Laboratory data

compound & method & transition pressure [GPa] \\
\hline
Sc (between two unidentified high-pressure phases, 298 K) & experiment & 140 \\
Al (P63/mmc, hcp, to bcc, dynamic compression, T approximate, 1000 K) & experiment & 321 \\
BaTe (metallization) & experiment & 20 \\
LaFeO3 (Imma, Ibmm, first-order, high-spin to low-spin Fe3+) & experiment & 38 \\